Values from experiment

In the laboratory, RbTa(PO4)2 shows a unit cell of a = 8.61 Å, b = 5.216 Å, c = 8.42 Å.